Experimental results

composition	Pockels coefficient (measured) [pm/V]
LiNbO3 (at 632.8 nm, r13, unclamped, near-stoichiometric Li/Nb=0.99)	10.4